In the laboratory, Na shows a density of 966 kg/m³.

In the laboratory, Er (hexagonal) shows a density of 9044 kg/m³.

In the laboratory, Lu (hexagonal) shows a density of 9842 kg/m³.

In the laboratory, Mg3Si2O5(OH)4 (C2/m, antigorite 2M1) shows a density of 2600 kg/m³.

In the laboratory, Cd (373 K) shows a density of 8640 kg/m³.

According to lab measurements, Eu (polycrystal, 400 K) has a density of 5190 kg/m³.

According to lab measurements, CuCl has a density of 4139 kg/m³.

In the laboratory, Eu (bcc) shows a density of 5248 kg/m³.

In the laboratory, Ce2(WO4)3 (C2/c) shows a density of 6770 kg/m³.

In the laboratory, Au (hard drawn) shows a density of 19281 kg/m³.